formula & method & linear thermal expansion coefficient [10⁻⁶/K] \\
\hline
TiC (298 to 2273 K) & experiment & 9 \\